composition & method & linear thermal expansion coefficient [10⁻⁶/K] \\
\hline
Sc (P63/mmc, α, hcp, along a, 298 K) & experiment & 7.5 \\
V (293 to 1173 K) & experiment & 10 \\
Mn3Zn0.8Co0.2N (polycrystal, antiperovskite, mean below 150 K) & experiment & 1.4 \\
GaN (1000 K) & experiment & 5.5 \\
Si3N4 (hexagonal) & experiment & 3.3 \\
Si & experiment & 2.6 \\
YAl3(BO3)4 (Yb-doped, along a) & experiment & 1.4 \\
Ir (298 K) & experiment & 5.9 \\
AgCl (face centered cubic) & experiment & 31 \\
WO3 (monoclinic, 298 to 603 K) & experiment & 14 \\
CdF2 (Fm-3m, fluorite, 295 K) & experiment & 22 \\
Al2O3 (ceramic, 99.9% pure, translucent, 298 to 473 K) & experiment & 6.5 \\
AlN (reinforcement particles) & experiment & 3.3 \\
UO2 & experiment & 11 \\
Al2O3 (ceramic, 96% purity, 298 to 673 K) & experiment & 7.2 \\
BeO (ceramic, 99.5% purity) & experiment & 8.5 \\
Cu0.7Zn0.3 (70/30 brass) & experiment & 20 \\
Al2O3 (polycrystal, 273 to 1400 K) & experiment & 8.2 \\
ThGeO4 (I41/amd, β, zircon, along c, 293 to 793 K) & experiment & 4.2 \\
BeO (ceramic, variable material, about 175 lb/ft3 density, 293 to 811 K) & experiment & 10 \\
Zr (573 K) & experiment & 5.4 \\
Al2O3 (R-3c, sapphire) & experiment & 5.4 \\
LiB3O5 (along c, 773 K) & experiment & -31 \\
Zr (polycrystal, reactor grade, low Hf, 373 K) & experiment & 5.6 \\
Er2(WO4)3 (orthorhombic, along b, 473 to 1073 K) & experiment & -3.4 \\
FeCr2O4 (chromite, 298 to 773 K) & experiment & 8.2 \\
Na (273 to 373 K) & experiment & 69 \\
TiO2 (typical value, in the basal plane) & experiment & 6.8 \\
YBa2Cu3O7 (oxygen-deficient, O7-delta, 303 to 773 K) & experiment & 14 \\
MoSi2 (ceramic, tetragonal) & experiment & 7.5 \\
Ti (polycrystal, commercially pure, 99.5% Ti, annealed, 294 to 373 K) & experiment & 8.7 \\
CaO (298 to 1173 K) & experiment & 13 \\